PtSc
Band gap: 0 eV

LaPt
Band gap: 0 eV